In the laboratory, K0.47Na0.53NbO3 (poled along [001]C, along [001], 298 K) shows a transverse speed of sound of 4178 m/s.
In the laboratory, Al2O3 (ceramic, 99.8% Al2O3, 0.2% MgO, 96% dense, 293 K) shows a transverse speed of sound of 6200 m/s.
According to lab measurements, In (tetragonal, polarized [010]; from elastic constants, along [100]) has a transverse speed of sound of 1290 m/s.
According to lab measurements, Pr has a transverse speed of sound of 1410 m/s.
According to lab measurements, Au (isotropic, derived from tabulated elastic moduli) has a transverse speed of sound of 1200 m/s.
According to lab measurements, SiC (ceramic) has a transverse speed of sound of 7485 m/s.
In the laboratory, Zn4Si2O7(OH)2(H2O) (hemimorphite, single observed shear mode, near b-c plane; along = direction cosines, along [0.022,-0.500,0.866], 298 K) shows a transverse speed of sound of 3150 m/s.
In the laboratory, Au (polarised in (111) plane, along [111]) shows a transverse speed of sound of 1114 m/s.
According to lab measurements, PbTe (Fm-3m, NaCl type) has a transverse speed of sound of 1600 m/s.
In the laboratory, Fe (from measured elastic properties) shows a transverse speed of sound of 3230 m/s.
In the laboratory, AlN (film, shear horizontal mode, sputtered c-axis normal polycrystalline film, in the basal plane) shows a transverse speed of sound of 6040 m/s.
In the laboratory, Zn4Si2O7(OH)2(H2O) (hemimorphite, single observed shear mode, near a-b plane; along = direction cosines, along [-0.541,0.841,-0.013], 298 K) shows a transverse speed of sound of 2448 m/s.
According to lab measurements, Zn4Si2O7(OH)2(H2O) (hemimorphite, single observed shear mode, near a-b plane; along = direction cosines, along [-0.735,0.678,0.015], 298 K) has a transverse speed of sound of 2387 m/s.
According to lab measurements, Sr has a transverse speed of sound of 1520 m/s.
According to lab measurements, LiNa5Mo9O30 (lowest of measured directions) has a transverse speed of sound of 1200 m/s.
In the laboratory, Pd (polycrystal, 293 K) shows a transverse speed of sound of 1932 m/s.
According to lab measurements, B4C (300 K) has a transverse speed of sound of 8540 m/s.
In the laboratory, O2 (polycrystal, α, 4 K) shows a transverse speed of sound of 916 m/s.
According to lab measurements, V (Im-3m, bcc) has a transverse speed of sound of 2780 m/s.
In the laboratory, Nb4AlC3 (413 MAX phase, average, parallel to basal planes, in the basal plane) shows a transverse speed of sound of 4675 m/s.
According to lab measurements, Cu (annealed, 298 K) has a transverse speed of sound of 2325 m/s.
According to lab measurements, Cs (295 K) has a transverse speed of sound of 590 m/s.
According to lab measurements, Nb (Im-3m, bcc) has a transverse speed of sound of 2090 m/s.
In the laboratory, Ag shows a transverse speed of sound of 1690 m/s.